Reported measurements

## Ba4C60 (Immm, orthorhombic, shortest Ba(2)-C contact, for Ba-C, 298 K)
Experimental results
bond length: 2.99 Å

## TiB2 (AlB2 type, for Ti-B)
Experimental results
bond length: 2.38 Å